Values from experiment

According to lab measurements, Mo3Si (cubic) has a formation enthalpy of -116.5 kJ/mol.
According to lab measurements, CaH2 (Pnma, orthorhombic) has a formation enthalpy of -186 kJ/mol.
In the laboratory, BeCl2 (α, 298 K) shows a formation enthalpy of -490.4 kJ/mol.
In the laboratory, FeF3 (powder, 298.15 K) shows a formation enthalpy of -1041.8 kJ/mol.